| compound | static permittivity, measured |
|---|---|
| PbTiO3 (film, 0.3 micron film capacitor) | 198 |
| Na3Li2Nb5O15 (tetragonal tungsten bronze, along c) | 100 |
| BaPr0.5Nb0.5O3 (ceramic, microwave frequency) | 45 |
| SrTiO3 (perovskite, 298 K) | 320 |